Zn (cast, 298 K) by measurement -> thermal conductivity 112 W/(m K)
Y3Al5O12 (102 K) by measurement -> thermal conductivity 46.1 W/(m K)
YBa2Cu3O7 (oxygen-deficient, 300 K) by measurement -> thermal conductivity 3 W/(m K)
Mg (273 K) by measurement -> thermal conductivity 153 W/(m K)
CaF2 (crystal 2, 651 K) by measurement -> thermal conductivity 3 W/(m K)
MgO (at theoretical density, 1673 K) by measurement -> thermal conductivity 6.02 W/(m K)
Cu (113 K) by measurement -> thermal conductivity 450 W/(m K)
SiO2 (quartz, along a) by measurement -> thermal conductivity 6.2 W/(m K)
YbB6 (ceramic, total, hot-pressed sample, 298 K) by measurement -> thermal conductivity 25.1 W/(m K)
SnO2 (ceramic, approximate typical value, dense, fine-grained, 298 K) by measurement -> thermal conductivity 35 W/(m K)
Ar (solid, at the triple point, 83.82 K) by measurement -> thermal conductivity 0.21 W/(m K)
Si3N4 (ceramic, commercial sintered substrate plate) by measurement -> thermal conductivity 90 W/(m K)
Cu (oxygen-free grade, 298 K) by measurement -> thermal conductivity 391 W/(m K)
Cu (mean over 0-100 C, 273 to 373 K) by measurement -> thermal conductivity 397 W/(m K)
ZnO (ceramic, 0.5% porosity, 298 K) by measurement -> thermal conductivity 60 W/(m K)
SiO2 (amorphous, 100 K) by measurement -> thermal conductivity 0.684 W/(m K)
Nb (373 K) by measurement -> thermal conductivity 53.2 W/(m K)
Rb (solid state, 298 K) by measurement -> thermal conductivity 58.3 W/(m K)
ThO2 (ceramic, technical insulator ceramic, not fully dense, 300 K) by measurement -> thermal conductivity 14 W/(m K)
Si3N4 by measurement -> thermal conductivity 43 W/(m K)
UN (300 K) by measurement -> thermal conductivity 14.2 W/(m K)
SiO2 (amorphous, film, LPCVD, 2000 nm thick, 2070 kg/m3, 300 K) by measurement -> thermal conductivity 0.93 W/(m K)
KAl3Si3O10(OH)2 (muscovite) by measurement -> thermal conductivity 2.85 W/(m K)
Ni0.78Cr0.22 (approximate; composition converted from weight percent, 973 K) by measurement -> thermal conductivity 23 W/(m K)